Measured properties

Q: What band gap has been measured for CdTe (β, 300 K)?
A: 1.44 eV.